Researchers measured Pr0.5Ba0.5MnO3 and found that its Curie temperature is 228 K.
Researchers measured Pd0.986Fe0.014 (Fm-3m, polycrystal, fcc, nominal composition, quenched) and found that its Curie temperature is 50.25 K.
Researchers measured Cr5Te8 (CVD-grown nanosheet 30 nm thick) and found that its Curie temperature is 160 K.
Researchers measured Co2TiSn (Fm-3m, L2_1 Heusler) and found that its Curie temperature is 350 K.